According to lab measurements, Ti2SC (P63/mmc, powder, 298 K) has a bulk modulus of 191 GPa.
According to lab measurements, NaCl (powder, B2, isothermal, high-pressure phase, extrapolated to zero pressure, derivative assumed 4) has a bulk modulus of 36.2 GPa.
According to lab measurements, Mg2SiO4 (Fd-3m, ringwoodite (γ, spinel), 298 K) has a bulk modulus of 185 GPa.
In the laboratory, MgCuZn shows a bulk modulus of 58 GPa.
According to lab measurements, Bi1.8Pb0.4Sr1.85Ca2.05Cu3O10 (107 K superconducting phase, tetragonal cell assumed) has a bulk modulus of 73 GPa.
In the laboratory, AgCl (Fm-3m, rock salt, adiabatic, 293 K) shows a bulk modulus of 44.19 GPa.
According to lab measurements, SiO2 (amorphous, fused silica) has a bulk modulus of 36.6 GPa.
According to lab measurements, Fe (polycrystal, 293 K) has a bulk modulus of 169.8 GPa.
In the laboratory, MgSiO3 (enstatite, adiabatic, Voigt-Reuss-Hill average, 298 K) shows a bulk modulus of 107.8 GPa.
In the laboratory, Al (polycrystal, average value) shows a bulk modulus of 76 GPa.
In the laboratory, Mg64Ni21Nd15 (amorphous) shows a bulk modulus of 44.8 GPa.
According to lab measurements, Hg (solid, solid Hg) has a bulk modulus of 28.2 GPa.
According to lab measurements, Fe2O3 (R-3c, hematite) has a bulk modulus of 225 GPa.
According to lab measurements, Fe2.22Mg0.60Ca0.09Mn0.09Al2Si3O12 (garnet, adiabatic, 298 K) has a bulk modulus of 177 GPa.
According to lab measurements, KCN (NaCl type) has a bulk modulus of 14.3 GPa.
In the laboratory, Mg1.7Fe0.22H0.15SiO4 (Fd-3m, ringwoodite, hydrous, 0.93 wt% H2O, compressed to 11.2 GPa) shows a bulk modulus of 169 GPa.